{"formula": "LaCo0.6Fe0.2Ni0.2O3 (in air, oxygen-deficient (O3-delta), 1073 to 1273 K)", "source": "experimental", "linear thermal expansion coefficient [10⁻⁶/K]": 19}
{"formula": "KGd(WO4)2 (Yb-doped, along c)", "source": "experimental", "linear thermal expansion coefficient [10⁻⁶/K]": 10}
{"formula": "Zn (in the basal plane, 500 K)", "source": "experimental", "linear thermal expansion coefficient [10⁻⁶/K]": 18}
{"formula": "Al0.5Ga0.5PO4 (powder, low-cristobalite, along b)", "source": "experimental", "linear thermal expansion coefficient [10⁻⁶/K]": 22}
{"formula": "SiC (ceramic, α)", "source": "experimental", "linear thermal expansion coefficient [10⁻⁶/K]": 5.1}
{"formula": "TiNi (Pm-3m, B2, austenite, near-equiatomic shape-memory alloy)", "source": "experimental", "linear thermal expansion coefficient [10⁻⁶/K]": 10}
{"formula": "Ni (1073 K)", "source": "experimental", "linear thermal expansion coefficient [10⁻⁶/K]": 19}
{"formula": "BeO (ceramic, mean coefficient up to this temperature, 323 K)", "source": "experimental", "linear thermal expansion coefficient [10⁻⁶/K]": 5}
{"formula": "AgGaS2 (I-42d, powder, chalcopyrite, average over axes, 301 K)", "source": "experimental", "linear thermal expansion coefficient [10⁻⁶/K]": 3.3}
{"formula": "Te (hexagonal, along c)", "source": "experimental", "linear thermal expansion coefficient [10⁻⁶/K]": -1.6}
{"formula": "WC (hexagonal, along a, 295 to 673 K)", "source": "experimental", "linear thermal expansion coefficient [10⁻⁶/K]": 3.8}
{"formula": "ZrScW2PO12 (orthorhombic, along c, 303 to 873 K)", "source": "experimental", "linear thermal expansion coefficient [10⁻⁶/K]": -2.8}
{"formula": "Al2O3 (ceramic, 99% Al2O3 ceramic, 293 to 1273 K)", "source": "experimental", "linear thermal expansion coefficient [10⁻⁶/K]": 9.2}
{"formula": "Ta (298 to 373 K)", "source": "experimental", "linear thermal expansion coefficient [10⁻⁶/K]": 6.5}
{"formula": "Sn (β (white tin), 373 K)", "source": "experimental", "linear thermal expansion coefficient [10⁻⁶/K]": 24}
{"formula": "KI (Fm-3m, NaCl structure, 800 K)", "source": "experimental", "linear thermal expansion coefficient [10⁻⁶/K]": 53}
{"formula": "ZrN (ceramic, mean up to this temperature)", "source": "experimental", "linear thermal expansion coefficient [10⁻⁶/K]": 6.1}
{"formula": "Mo (293 to 473 K)", "source": "experimental", "linear thermal expansion coefficient [10⁻⁶/K]": 5.2}
{"formula": "Zr (commercial purity, typical value, 298 K)", "source": "experimental", "linear thermal expansion coefficient [10⁻⁶/K]": 5.8}
{"formula": "Be (593 K)", "source": "experimental", "linear thermal expansion coefficient [10⁻⁶/K]": 18}
{"formula": "AgGaTe2 (I-42d, powder, chalcopyrite, average over axes, 301 K)", "source": "experimental", "linear thermal expansion coefficient [10⁻⁶/K]": 9.1}
{"formula": "C (graphite, in the basal plane, 273 K)", "source": "experimental", "linear thermal expansion coefficient [10⁻⁶/K]": -1.4}
{"formula": "SiO2 (polycrystal, β, 873 to 1273 K)", "source": "experimental", "linear thermal expansion coefficient [10⁻⁶/K]": -1.2}
{"formula": "MgO (373 to 473 K)", "source": "experimental", "linear thermal expansion coefficient [10⁻⁶/K]": 12}